composition, source, hyperfine field [kOe]
"ErCrO3 (for Er, 4.2 K)", measured, 5300
"YFe2O4 (powder, oxygen-deficient, non-stoichiometric, for Fe, 90 K)", measured, 460
"Y2Co14B (site 8j2, for Co, 4.2 K)", measured, 109
"La0.24Fe0.76 (amorphous, film, approximate, for Fe)", measured, 300
"Fe2.85Mn0.15Si (A,C site, for Fe, 77 K)", measured, 210
"Fe3O4 (powder, B site, ferrimagnetic phase in used catalyst, for Fe, 77 K)", measured, 466
"GdMn2 (for Gd, 4.2 K)", measured, 101
"HoFeO3 (orthoferrite, extrapolated to 0 K, for Fe)", measured, 548
"Cr1.996Fe0.004O3 (R-3c, corundum, for Fe, 195 K)", measured, 284
"Ho0.92In0.08 (approximate; antiparallel to 17.5 kOe applied field, for In)", measured, 130
"Co1.10Fe1.82Sb0.06O4 (spinel, octahedral site, mean of distribution, for Sb, 100 K)", measured, 172
"Fe2O3 (hematite, natural hematite in thermally altered shale, for Fe, 298 K)", measured, 521